Laboratory data

composition	density (measured) [g/cm³]
P4O10 (hexagonal)	2.3
Sn3SeI4 (tetragonal)	5.6